Reported measurements

Experiments find that Fe0.50Ni0.50 (fcc, composition approximate) has a saturation magnetisation of 1.5 T.

Experiments find that Tb (4 K) has a saturation magnetisation of 3.43 T.

Experiments find that BaBi0.15(CoTi)1.2Fe9.45O19 (ceramic, M-type hexaferrite, bulk ceramic sintered at 900 C, not fully dense, fields up to 15 kOe, 298 K) has a saturation magnetisation of 0.2686 T.

Experiment gives Co (99% pure, 298 K) a saturation magnetisation of 1.8 T.

Experiments find that Fe50Ni50 (saturation flux density, quasi-static, 300 K) has a saturation magnetisation of 1.6 T.

Experiments find that Fe (saturation flux density, 99.95 wt% Fe ingot) has a saturation magnetisation of 2.14 T.

Experiments find that Mn1.02Fe1.98O4 (88 K) has a saturation magnetisation of 0.669 T.

Experiments find that Co (saturation, from moment per atom and density) has a saturation magnetisation of 1.821 T.

Experiments find that MnFe2O4 (Fd-3m, spinel, low temperature, approximate value) has a saturation magnetisation of 0.7 T.

Experiments find that Fe (bcc) has a saturation magnetisation of 2.16 T.

Experiments find that BaFe12O19 (P63/mmc, magnetoplumbite, 0 K) has a saturation magnetisation of 0.716 T.

Experiment gives Fe2O3 (γ, 298 K) a saturation magnetisation of 0.44 T.

Experiment gives Fe3O4 a saturation magnetisation of 0.565 T.

Experiments find that Zn0.95Co0.05O (film, 298 K) has a saturation magnetisation of 0.00892 T.

Experiments find that BaZn1.5Fe16.5O27 (W-type, 293 K) has a saturation magnetisation of 0.478 T.

Experiment gives Co (approximate) a saturation magnetisation of 1.787 T.

Experiment gives Fe79B16Si5 (amorphous) a saturation magnetisation of 1.58 T.

Experiment gives Mg0.522Mn0.632Fe1.845O4 (ceramic, 8% porosity, 300 K) a saturation magnetisation of 0.273 T.

Experiments find that Fe (99.95 wt% Fe) has a saturation magnetisation of 2.15 T.

Experiment gives Co0.5Fe0.5 (approximate composition, typical value) a saturation magnetisation of 2.42 T.

Experiment gives Fe (intrinsic saturation induction B-H) a saturation magnetisation of 2.16 T.

Experiments find that CoFe2O4 (spinel, 293 K) has a saturation magnetisation of 0.528 T.

Experiment gives Tb (0 K) a saturation magnetisation of 3.33 T.

Experiment gives Eu3Fe5O12 (Ia-3d, garnet, 300 K) a saturation magnetisation of 0.1172 T.